Laboratory data

By experiment, one obtains for CsCuCl3 (fit below 418 K Jahn-Teller transition, corrected for Van Vleck paramagnetism, in the basal plane) a Curie-Weiss temperature of 10 K.
Measurements on DyRu2Si2 yield a Curie-Weiss temperature of 12 K.
By experiment, one obtains for TmFe5Al7 (I4/mmm, ThMn12 type) a Curie-Weiss temperature of 109 K.
By experiment, one obtains for CaFe4Sb12 (Im-3, filled skutterudite, Curie-Weiss fit above 200 K) a Curie-Weiss temperature of 54 K.
By experiment, one obtains for Ni(IO3)2(H2O)2 a Curie-Weiss temperature of -5 K.
By experiment, one obtains for DyAs (Fm-3m, NaCl type) a Curie-Weiss temperature of 2 K.
Measurements on MnI2 (35 to 200 K) yield a Curie-Weiss temperature of -4 K.
By experiment, one obtains for GeCo2O4 (spinel) a Curie-Weiss temperature of 80 K.
Measurements on GdRh2 yield a Curie-Weiss temperature of 73 K.
By experiment, one obtains for MnCl2(H2O)4 (P21/c, monoclinic) a Curie-Weiss temperature of -1.9 K.
Measurements on CsCuCl3 (fit above 418 K Jahn-Teller transition, corrected for Van Vleck paramagnetism, along c) yield a Curie-Weiss temperature of 33 K.
Measurements on Fe0.00137Cu0.99863 (Curie-Weiss fit at high temperature) yield a Curie-Weiss temperature of -4.6 K.
Measurements on TlCrS2 (powder) yield a Curie-Weiss temperature of 120 K.
Measurements on Nd2(SO4)3(H2O)8 (powder, Curie-Weiss fit above about 70 K) yield a Curie-Weiss temperature of -45 K.
By experiment, one obtains for UOTe (P4/nmm) a Curie-Weiss temperature of -56 K.
Measurements on DyMnB4 (Pbam, YCrB4 type, Curie-Weiss fit below 200 K) yield a Curie-Weiss temperature of 27 K.